Laboratory data

formula, source, mean surface energy [J/m²]
Al (solid at melting point), experimental, 1.1